Values from experiment

Si (for Fe, 303 to 1523 K) by measurement -> diffusion prefactor D0 0.0013 cm²/s
Ti (polycrystal, β, first of two Arrhenius terms, for Co, 1173 to 1873 K) by measurement -> diffusion prefactor D0 0.012 cm²/s
SiO2 (quartz, for O, 1143 to 1453 K) by measurement -> diffusion prefactor D0 1.1e-10 cm²/s
Ti0.959Fe0.041 (for Fe, 1273 to 1573 K) by measurement -> diffusion prefactor D0 1.7 cm²/s
PbSe (1e+18 carriers per cm³, for Zn) by measurement -> diffusion prefactor D0 37 cm²/s
Si (for Au, 1000 to 1500 K) by measurement -> diffusion prefactor D0 0.0028 cm²/s
GaAs (undoped starting material, excess As pressure, for Sn, 1123 to 1373 K) by measurement -> diffusion prefactor D0 3.2 cm²/s
Nb (bcc, dilute solution, for O) by measurement -> diffusion prefactor D0 0.02 cm²/s
Pt (Fm-3m, polycrystal, fcc, for Pt, 1598 to 1873 K) by measurement -> diffusion prefactor D0 0.33 cm²/s
Fe0.9956Ni0.0044 (14C tracer, for C, 773 to 1073 K) by measurement -> diffusion prefactor D0 0.2 cm²/s
Cu0.95Zn0.05 (chemical diffusion, for Zn, 1053 to 1188 K) by measurement -> diffusion prefactor D0 0.062 cm²/s
Nb0.53Ti0.47 (for Nb, 1513 to 2063 K) by measurement -> diffusion prefactor D0 0.08 cm²/s
Cu (for Cu) by measurement -> diffusion prefactor D0 0.78 cm²/s
WC (for C, 2273 to 2673 K) by measurement -> diffusion prefactor D0 1.9e-06 cm²/s
Fe (dilute, paramagnetic range below 911 C, for Cr, 1033 to 1184 K) by measurement -> diffusion prefactor D0 4.63 cm²/s
ZnS (for Zn, 1170 to 1200 K) by measurement -> diffusion prefactor D0 0.0003 cm²/s
Co0.806Ni0.194 (for Co, 1436 to 1666 K) by measurement -> diffusion prefactor D0 0.99 cm²/s
Fe0.7035Ni0.2965 (polycrystal, for Fe, 1298 to 1548 K) by measurement -> diffusion prefactor D0 5.35 cm²/s
Pu (δ, interdiffusion, 2.5-6.5 at.% Ga, for Ga, 673 to 807 K) by measurement -> diffusion prefactor D0 0.098 cm²/s
ZnTe (Te-saturated crystals, for Te, 1023 to 1243 K) by measurement -> diffusion prefactor D0 20000 cm²/s
Al (Fm-3m, fcc, for Al) by measurement -> diffusion prefactor D0 0.1 cm²/s
Cu2S (for Ag) by measurement -> diffusion prefactor D0 0.000327 cm²/s
Pt (14.9 at.% Ni alloy, for Ni, 1316 to 1674 K) by measurement -> diffusion prefactor D0 0.00079 cm²/s
TiO2 (polycrystal, for Fe, 1043 to 1273 K) by measurement -> diffusion prefactor D0 0.0198 cm²/s
Ge (for Cu, 873 to 1123 K) by measurement -> diffusion prefactor D0 0.00019 cm²/s
Mg2SiO4 (forsterite, Co-Mg interdiffusion, low-temperature regime, for Co, along c, 1423 to 1573 K) by measurement -> diffusion prefactor D0 2e-05 cm²/s
Cu (Fm-3m, fcc, first term of two-exponential fit, for Cu, 573 to 1334 K) by measurement -> diffusion prefactor D0 0.13 cm²/s
KAl3Si3O10(OH)2 (muscovite, slab diffusion geometry, for Ar) by measurement -> diffusion prefactor D0 6.03e-07 cm²/s
Ti (γ, chemical diffusion, 5 at% U, for U, 1223 to 1348 K) by measurement -> diffusion prefactor D0 0.00046 cm²/s
SiC (for B) by measurement -> diffusion prefactor D0 50 cm²/s
Fe (1.1 mass% C, for C, 1200 to 1500 K) by measurement -> diffusion prefactor D0 0.49 cm²/s
Ag0.83Au0.17 (for Au, 903 to 1283 K) by measurement -> diffusion prefactor D0 0.48 cm²/s